Measured properties

compound & method & density [g/cm³] \\
\hline
Cu3VS4 (sulvanite) & experiment & 3.86 \\
CaTiO3 (perovskite, at STP) & experiment & 4.044 \\
SiO2 (quartz, 273 K) & experiment & 2.68 \\
Pb5As8S17 (liveingite, printed as specific gravity) & experiment & 5.3 \\